Measured properties

SrHfO3 (ceramic, orthorhombic perovskite, 91% dense, 298 K) by measurement -> longitudinal speed of sound 6120 m/s
LiNbO3 (35° Y-cut, thickness mode, along 35° rotated Y) by measurement -> longitudinal speed of sound 7400 m/s
Ag (typical value) by measurement -> longitudinal speed of sound 3600 m/s
BiCuSeO by measurement -> longitudinal speed of sound 3290 m/s
LiNbO3 (quasi-longitudinal, piezoelectric thickness mode, along Y+36° cut normal) by measurement -> longitudinal speed of sound 7340 m/s
TiN (film, 298 K) by measurement -> longitudinal speed of sound 10200 m/s
NaCN (Fm-3m, cubic, NaCl type (NaCN I), along [100], 413 K) by measurement -> longitudinal speed of sound 4050 m/s
CdS (hexagonal, point group 6mm, extensional mode) by measurement -> longitudinal speed of sound 4500 m/s
Zn4Si2O7(OH)2(H2O) (hemimorphite, near a-b plane; along = direction cosines, along [-0.978,0.209,0.021], 298 K) by measurement -> longitudinal speed of sound 5160 m/s
Yb (293 K) by measurement -> longitudinal speed of sound 1820 m/s
BaSnO3 (ceramic, 95% dense) by measurement -> longitudinal speed of sound 6370 m/s
AlN (P63mc, wurtzite) by measurement -> longitudinal speed of sound 11400 m/s
C (Fd-3m, diamond, synthetic type IIa, at 5.41 GHz, along [100], 298 K) by measurement -> longitudinal speed of sound 17500 m/s
B4C (R-3m, rhombohedral, near B4C, 300 K) by measurement -> longitudinal speed of sound 13800 m/s
Bi0.96Pb0.04CuSeO (polycrystal, sample density 8.68 g/cm3, 300 K) by measurement -> longitudinal speed of sound 3630 m/s
SiO2 (crystalline silica) by measurement -> longitudinal speed of sound 5720 m/s
CaMg(CO3)2 (dolomite, average for the mineral) by measurement -> longitudinal speed of sound 7500 m/s
TeO2 (P41212, paratellurite, from elastic constants, along [100]) by measurement -> longitudinal speed of sound 3050 m/s
SiO2 (amorphous, film, vitreous silica, thermally oxidized Si, phonons near 100 GHz and above) by measurement -> longitudinal speed of sound 5840 m/s
SiO2 (quartz, average velocity for the mineral) by measurement -> longitudinal speed of sound 6050 m/s
Zn4Si2O7(OH)2(H2O) (hemimorphite, near a-b plane; along = direction cosines, along [-0.303,0.953,-0.025], 298 K) by measurement -> longitudinal speed of sound 6360 m/s
SiO2 (quartz, mean over crystal orientations) by measurement -> longitudinal speed of sound 5970 m/s
Al (298 K) by measurement -> longitudinal speed of sound 6400 m/s
Na2CoGeO4 (orthorhombic, along [100]) by measurement -> longitudinal speed of sound 5540 m/s